Values from experiment

Task: give the experimental result for MgO (ceramic, not fully dense, bulk density 3.21 g/cm3, 366 K).
Answer: thermal conductivity 31.8 W/(m K)

Q: What thermal conductivity has been measured for Al (technical conductor grade)?
A: 209 W/(m K).

Task: give the experimental result for TiO0.83 (1073 K).
Answer: thermal conductivity 7.5 W/(m K)

Task: give the experimental result for Cd (along c, 298 K).
Answer: thermal conductivity 84 W/(m K)

Task: give the experimental result for GdS (approximate, 300 to 700 K).
Answer: thermal conductivity 21 W/(m K)

Task: give the experimental result for SiO2 (quartz, average over directions).
Answer: thermal conductivity 7.69 W/(m K)

Q: What thermal conductivity has been measured for SiC (ceramic, sintered, 298 K)?
A: 71 W/(m K).

Q: What thermal conductivity has been measured for NaCl (polycrystal, halite, average over crystal orientations, 298 K)?
A: 6.1 W/(m K).

Task: give the experimental result for SiO2 (quartz, typical value, 283 to 293 K).
Answer: thermal conductivity 8.8 W/(m K)

Q: What thermal conductivity has been measured for Ni?
A: 100.48 W/(m K).

Q: What thermal conductivity has been measured for Cu0.83Al0.17 (aluminium bronze, 92% Cu 8% Al taken as weight percent)?
A: 71 W/(m K).

Q: What thermal conductivity has been measured for Ni (technical purity, 99.4%, 293 K)?
A: 69 W/(m K).

Task: give the experimental result for TiO2 (polycrystal, sample density 4.175 g/cm3, 400 K).
Answer: thermal conductivity 7.01 W/(m K)

Q: What thermal conductivity has been measured for ThO2 (1033 K)?
A: 3.58 W/(m K).

Q: What thermal conductivity has been measured for Ta4AlC3 (lattice part, 300 K)?
A: 19 W/(m K).

Q: What thermal conductivity has been measured for Al6Si2O13 (ceramic, mullite, 773 K)?
A: 4.4 W/(m K).

Task: give the experimental result for BeO (298 K).
Answer: thermal conductivity 225 W/(m K)

Q: What thermal conductivity has been measured for W (400 K)?
A: 160 W/(m K).

Q: What thermal conductivity has been measured for C (monolayer, graphene, in the basal plane)?
A: 3000 W/(m K).

Q: What thermal conductivity has been measured for Si3N4 (ceramic, sintered reaction-bonded, fine Si powder, 2 mol% Y2O3 and 5 mol% MgSiN2 additives)?
A: 112 W/(m K).

Task: give the experimental result for Ni0.25Zn0.75Fe2O4 (ferrite, 100 K).
Answer: thermal conductivity 3.2 W/(m K)

Q: What thermal conductivity has been measured for NbB2 (P6/mmm, highest literature value, may be lowered by porosity and impurities)?
A: 16.7 W/(m K).

Q: What thermal conductivity has been measured for Al2O3 (R-3c, sapphire, 573 K)?
A: 16.3 W/(m K).

Task: give the experimental result for Al2O3 (corundum).
Answer: thermal conductivity 30.1 W/(m K)